When KCl (polycrystal, cubic, polycrystal average from single-crystal data, 293 K) is measured, the Poisson's ratio is 0.27.
When Ni (polycrystal, commercially pure nickel, grade Ni200, 299 K) is measured, the Poisson's ratio is 0.29.
When TiB2 (ceramic, hot pressed) is measured, the Poisson's ratio is 0.11.
Researchers measured Si3N4 (ceramic, hot-pressed, typical value) and found that its Poisson's ratio is 0.3.
Researchers measured SiC (ceramic, hot-pressed from beta powder with B4C and C additives, 298 K) and found that its Poisson's ratio is 0.15.
Researchers measured BaTiO3 (polycrystal, tetragonal, 293 K) and found that its Poisson's ratio is 0.332.
When VC (298 K) is measured, the Poisson's ratio is 0.22.
When Si (maximum, for (111)) is measured, the Poisson's ratio is 0.262.